## Ti0.751Nb0.219Zr0.02Ta0.007O0.003 (Im-3m, β (bcc))
Lab-measured results
elastic constant C12: 109.4 GPa

## MgSiO3 (orthorhombic perovskite)
Lab-measured results
elastic constant C12: 114 GPa

## Sn (white, 198 K)
Lab-measured results
elastic constant C12: 58.08 GPa

## V (cubic, 300 K)
Lab-measured results
elastic constant C12: 118.7 GPa